As measured, Gd2O3 is found to have an electronic permittivity of 4.

TlCl (low temperature) was studied experimentally, and its electronic permittivity equals 5.

Sr(NO3)2 was studied experimentally, and its electronic permittivity equals 2.46.

SnTe (1.3e+20 carriers per cm³, p-type, 300 K) was studied experimentally, and its electronic permittivity equals 53.

As measured, V2O5 (along b) is found to have an electronic permittivity of 3.88.

As measured, AlSb (F-43m, zincblende, 300 K) is found to have an electronic permittivity of 9.88.

As measured, KBr (290 K) is found to have an electronic permittivity of 2.35.

As measured, Ga0.79In0.21As (polycrystal, 300 K) is found to have an electronic permittivity of 10.5.

CdF2 (Fm-3m, fluorite) was studied experimentally, and its electronic permittivity equals 2.4.

NaCl (Fm-3m, rock-salt, 80 K) was studied experimentally, and its electronic permittivity equals 2.34.

Pb0.94Sn0.06Te (4.7e+17 carriers per cm³, p-type, 300 K) was studied experimentally, and its electronic permittivity equals 34.5.

As measured, CdI2 (along c) is found to have an electronic permittivity of 4.3.

As measured, CsBr (square of refractive index) is found to have an electronic permittivity of 2.78.

As measured, CdSe (P63mc, wurtzite, along c, 300 K) is found to have an electronic permittivity of 6.2.

As measured, LiBr (Fm-3m, NaCl structure, 290 K) is found to have an electronic permittivity of 3.16.

As measured, GaP0.25As0.75 (300 K) is found to have an electronic permittivity of 10.291.

As measured, TiO2 (P42/mnm, rutile, from refractive index squared, along c, 298 K) is found to have an electronic permittivity of 8.427.

As measured, ZnSe (300 K) is found to have an electronic permittivity of 5.3.

As measured, LiCl is found to have an electronic permittivity of 2.78.

As measured, Ar (solid) is found to have an electronic permittivity of 1.67.

AlN (film, cubic, single-oscillator extrapolation of index, polycrystalline film laser-deposited in 0.1 Pa nitrogen) was studied experimentally, and its electronic permittivity equals 3.92.

As measured, RbCl (Fm-3m, NaCl structure, square of refractive index) is found to have an electronic permittivity of 2.19.

As measured, GaAs (298 K) is found to have an electronic permittivity of 10.8.

As measured, CdSe (hexagonal, in the basal plane, 298 K) is found to have an electronic permittivity of 6.3.

KI (290 K) was studied experimentally, and its electronic permittivity equals 2.65.

CdTe (polished on cloth, 293 K) was studied experimentally, and its electronic permittivity equals 7.3.

As measured, RbI (at 589 nm, at sodium D line, not extrapolated to infinite wavelength) is found to have an electronic permittivity of 2.714.

RbI (4 K) was studied experimentally, and its electronic permittivity equals 2.59.

RbCl (4 K) was studied experimentally, and its electronic permittivity equals 2.19.

As measured, KI (square of refractive index) is found to have an electronic permittivity of 2.69.

ZnS (F-43m, zincblende) was studied experimentally, and its electronic permittivity equals 5.14.

SrO was studied experimentally, and its electronic permittivity equals 3.31.